Experimental results

- CsEu(SO4)2(H2O)12 (powder, vs EuF3, for Eu, 298 K): isomer shift (experimental) 0.101 mm/s
- KFe(Fe(CN)6) (soluble Prussian blue, high-spin Fe3+ site, relative to Fe metal, for Fe, 1.6 K): isomer shift (experimental) 0.57 mm/s
- GaP (vs CuI; dilute 129I impurity from implanted 129mTe, after laser annealing, probably substitutional site, for I, 4.2 K): isomer shift (experimental) -0.59 mm/s
- CsClO3 (relative to BaAl4, converted from 133Ba/CaF2 reference via CsCl, for Cs, 4.2 K): isomer shift (experimental) -0.305 mm/s
- Fe7S8 (monoclinic pyrrhotite, relative to metallic Fe, 22.9 T sextet, for Fe, 80 K): isomer shift (experimental) 0.77 mm/s
- Mg2Sn (relative to alpha-Sn, for Sn, 298 K): isomer shift (experimental) -0.3 mm/s
- Fe2(SO4)3 (against stainless steel source at room temperature, for Fe, 77 K): isomer shift (experimental) 0.65 mm/s
- BaCo0.2Zn0.2Ti0.4Fe11.2O19 (P63/mmc, polycrystal, M-type hexaferrite (magnetoplumbite), 4f1 and 2a sites fitted together, alpha-Fe calibration, for Fe, 298 K): isomer shift (experimental) 0.29 mm/s
- FeOOH (δ, relative to sodium nitroprusside, for Fe, 300 K): isomer shift (experimental) 0.76 mm/s
- SbCl3 (polycrystal, relative to InSb at 20 K, for Sb, 20 K): isomer shift (experimental) -5.9 mm/s
- SnBr4 (relative to α-Sn, for Sn): isomer shift (experimental) -1 mm/s
- Cs2(AuCl2)(AuBr4) (powder, Au(III) site; reference stated as -1.276 mm/s shift relative to alpha-Fe, for Au, 16 K): isomer shift (experimental) 1.39 mm/s
- FeSiF6(H2O)6 (relative to Fe metal, for Fe): isomer shift (experimental) 1.42 mm/s
- YSr2Cu2.78Fe0.01(SO4)0.21O7 (Pmmm, polycrystal, vs metallic Fe at RT; species A, fourfold planar Cu(1) site, for Fe, 298 K): isomer shift (experimental) 0.069 mm/s
- FeSe2 (Pnnm, marcasite, against metallic iron, for Fe): isomer shift (experimental) 0.395 mm/s
- Fe (α, against Pd(57Co) source at 298 K, for Fe, 298 K): isomer shift (experimental) -0.175 mm/s
- Fe5C2 (χ, against α-Fe; site with smallest field, for Fe, 298 K): isomer shift (experimental) 0.17 mm/s
- Fe2F5(H2O)2 (Fe2+ site, relative to sodium nitroprusside, for Fe, 295 K): isomer shift (experimental) 1.6 mm/s
- IBr (relative to ZnTe source, for I): isomer shift (experimental) 1.23 mm/s
- Fe(OH)2 (P-3m1, CdI2 type, relative to metallic Fe, for Fe, 90 K): isomer shift (experimental) 1.16 mm/s
- Fe0.7Si0.3 (powder, average over hyperfine field distribution, relative to alpha-Fe at room temperature, for Fe, 77 K): isomer shift (experimental) 0.38 mm/s
- Sr0.5La1.5Li0.5Fe0.5O4 (relative to alpha-Fe, for Fe, 4.2 K): isomer shift (experimental) -0.08 mm/s
- Na4Sn(HPO3)3 (relative to α-Sn, for Sn): isomer shift (experimental) 0.67 mm/s
- Fe3(P2O7)2 (powder, against alpha-Fe; Fe3+ site, for Fe, 295 K): isomer shift (experimental) 0.47 mm/s
- SrSnF6 (relative to β-Sn, for Sn): isomer shift (experimental) -3.02 mm/s
- Be3Al2Si6O18 (P6/mcc, powder, beryl (emerald), against alpha-Fe; dilute Fe3+ impurity at Al site, natural Bahia emerald, for Fe, 298 K): isomer shift (experimental) 0.59 mm/s
- BaSnO3 (relative to alpha-Sn, for Sn, 298 K): isomer shift (experimental) -2.1 mm/s
- FeOOH (feroxyhite (δ'-FeOOH), relative to metallic Fe; paramagnetic doublet, poorly crystalline, for Fe, 298 K): isomer shift (experimental) 0.37 mm/s
- Fe0.952Ni0.048 (kamacite, relative to α-Fe at 295 K; phase in Chinga meteorite, for Fe, 295 K): isomer shift (experimental) 0.018 mm/s
- ZnS (P63mc, wurtzite, relative to stainless steel; Fe2+ impurity in ZnS, for Fe, 80 K): isomer shift (experimental) 1 mm/s
- AgFe2S3 (argentopyrite, six-peak spectrum 2, relative to metallic iron, for Fe, 300 K): isomer shift (experimental) 0.35 mm/s
- GdFeO3 (powder, perovskite, relative to alpha-Fe at room temperature; in milled and annealed mixture, for Fe, 298 K): isomer shift (experimental) 0.35 mm/s